LaSi₅ has no band gap: it is a metal.

What is the band gap of La₄Sb₃? It has none, as it is a metal.

La₃InO has a band gap of 0 eV. It is a metal.

LaNiBN is a metallic conductor, and has no band gap.

Lanthanum titanium trioxide has a 0.2 eV band gap.

LaPt is a metal, with no band gap.